{"formula": "KCl (low temperature, for K)", "source": "measured", "activation energy of diffusion [kcal/mol]": 18}
{"formula": "PbSe (doped 0.5 mol% Bi2Se3, for Pb)", "source": "measured", "activation energy of diffusion [kcal/mol]": 37}